Experimental results

According to lab measurements, Ge (Fd-3m, diamond, 77 K) has a static permittivity of 15.8.
In the laboratory, Sr0.75Ba0.25Nb2O6 (approximate, along a) shows a static permittivity of 500.
In the laboratory, RbCl shows a static permittivity of 5.
In the laboratory, CdS (hexagonal (6mm), clamped, in the basal plane) shows a static permittivity of 9.02.
According to lab measurements, BN (pyrolytic, microwave, one of two anisotropic values) has a static permittivity of 5.12.
According to lab measurements, Al2O3 (ceramic, alumina) has a static permittivity of 9.7.
In the laboratory, Ba4.5Nd8.5Bi0.5Ti18O54 (ceramic, at 1 MHz, randomly oriented grains) shows a static permittivity of 93.
In the laboratory, C (diamond) shows a static permittivity of 5.75.
According to lab measurements, BaTiO3 (ceramic, at 1 kHz, coarse-grained) has a static permittivity of 2200.
According to lab measurements, C (Fd-3m, diamond, 0 to 3 kHz, 300 K) has a static permittivity of 5.58.
In the laboratory, Ta2O5 (film, sputtered, annealed at 850 C) shows a static permittivity of 45.
In the laboratory, BaMgF4 (film) shows a static permittivity of 10.
According to lab measurements, Ge (at 500 Hz to 30 GHz, 298 K) has a static permittivity of 15.8.
According to lab measurements, Pb0.71Sn0.29Te (approximate, at very low temperature) has a static permittivity of 11000.
According to lab measurements, Al2O3 (at 10 GHz, 77 K) has a static permittivity of 10.
According to lab measurements, CaCu3Ti4O12 (ceramic, bulk (grain) response, grain boundary contribution separated, approximate, 100 K) has a static permittivity of 110.
According to lab measurements, Pb(Zr0.525Ti0.472Fe0.003)O3 (ceramic, eps33 at constant stress, along poling axis, along c) has a static permittivity of 820.
According to lab measurements, TiO2 (P42/mnm, rutile, along c) has a static permittivity of 183.
According to lab measurements, Zr0.8Sn0.2TiO4 (ceramic, microwave, 10 GHz) has a static permittivity of 40.
According to lab measurements, Ba4.5Sm9Ti18O54 (ceramic, at microwave frequency, hot-pressed) has a static permittivity of 91.
According to lab measurements, Si3N4 (amorphous, film, at 1 kHz, plasma-deposited silicon nitride, nominal composition) has a static permittivity of 6.4.
According to lab measurements, Bi4Ti2.98Nb0.01Ta0.01O12 (ceramic, at 100 kHz, 298 K) has a static permittivity of 168.
In the laboratory, CuCl (nantokite, clamped) shows a static permittivity of 8.3.
According to lab measurements, Al2O3 (ceramic, at 1 kHz, 99.9 wt% pure, 298 K) has a static permittivity of 9.9.